Measured properties

formula	superconducting temperature (experimental) [K]
La1.85Ba0.15CuO4 (ceramic, tetragonal)	34
Lu0.275Rh0.725 (Fd-3m, C15)	1.3
U6Co	2.5
AlGe2	1.8
Cd (P63/mmc, hcp)	0.55
Cu0.12Bi2Se3 (Cu-intercalated Bi2Se3)	3.8
YBa2Cu3O7 (film, oriented film)	91
La1.85Ba0.15CuO4 (transition midpoint; nominal O4)	32